{"formula": "NaCl (from doped material)", "source": "measured", "Schottky defect formation energy [eV]": 2.5}
{"formula": "KI (Fm-3m, NaCl structure)", "source": "measured", "Schottky defect formation energy [eV]": 2.2}